Measured properties

formula, source, pressure derivative of the bulk modulus
"RbI (Pm-3m, CsCl structure, high-pressure phase, equation-of-state fit extrapolated to zero pressure)", measured, 5.93
"HgSe (F-43m, zincblende)", measured, 2.6
NaAlSi3O8 (albite), measured, 5
"MgO (adiabatic, chord to 2.07 kbar, 296 K)", measured, 4.497
Mg2GeO4, measured, 4.2
"SiO2 (P42/mnm, stishovite, 300 K)", measured, 5.1
Mg3Al2Si3O12 (pyrope), measured, 3.5
FeSi2, measured, 3.2
"NaCl (halite, isothermal)", measured, 4.9
"PbTe (Fm-3m, NaCl-type, adiabatic, 298 K)", measured, 5.171
SrFCl, measured, 5
MnO, measured, 4.9
"CsBr (isothermal pressure derivative of adiabatic modulus, 298 K)", measured, 5.39
Ta, measured, 3.79
"Ti0.667Al0.333 (P63/mmc, α2)", measured, 4.4
MnTe, measured, 4.3